{"formula": "Mo (for W, 2173 to 2541 K)", "source": "measured", "activation energy of diffusion [kJ/mol]": 516}
{"formula": "Fe (Fm-3m, fcc, above 1183 K, for Fe)", "source": "measured", "activation energy of diffusion [kJ/mol]": 291}
{"formula": "Co (for Ni, 1463 to 1573 K)", "source": "measured", "activation energy of diffusion [kJ/mol]": 260}
{"formula": "Fe (α, for Ag, 973 to 1033 K)", "source": "measured", "activation energy of diffusion [kJ/mol]": 278}